Reported measurements

formula	standard entropy (experimental) [J/(mol K)]
CeO2 (Fm-3m, C1 type, fluorite, 298 K)	62
Fe2(SO4)3 (298 K)	308